Experimental results

In the laboratory, Al (polycrystal, for Ni, 742 to 924 K) shows an activation energy of diffusion of 145.8 kJ/mol.
In the laboratory, Al (polycrystal, for Al, 723 to 923 K) shows an activation energy of diffusion of 142.4 kJ/mol.
According to lab measurements, Cu (15-21 at.% Al, for Al, 770 to 1120 K) has an activation energy of diffusion of 164 kJ/mol.
In the laboratory, La (Fm-3m, β (fcc, A1), for La, 923 to 1123 K) shows an activation energy of diffusion of 188.8 kJ/mol.
In the laboratory, Ti (β, for O, 1223 to 1687 K) shows an activation energy of diffusion of 202 kJ/mol.
According to lab measurements, Nb0.707Mo0.293 (for Nb, 1973 to 2373 K) has an activation energy of diffusion of 439.6 kJ/mol.
In the laboratory, C (graphite, natural graphite crystals, for C, 2458 to 2620 K) shows an activation energy of diffusion of 682 kJ/mol.
According to lab measurements, Fe2O3 (for Fe, 1203 to 1543 K) has an activation energy of diffusion of 468.92 kJ/mol.